Reported measurements

Task: give the experimental result for Mn3Ga0.75Si0.25N (antiperovskite, negative-expansion range at magnetic transition, 272 to 420 K).
Answer: linear thermal expansion coefficient -14 10⁻⁶/K

Q: What linear thermal expansion coefficient has been measured for PbTe (473 K)?
A: 19.74 10⁻⁶/K.

Q: What linear thermal expansion coefficient has been measured for Fe (500 K)?
A: 14.5 10⁻⁶/K.

Q: What linear thermal expansion coefficient has been measured for B2O3 (amorphous)?
A: 13.515 10⁻⁶/K.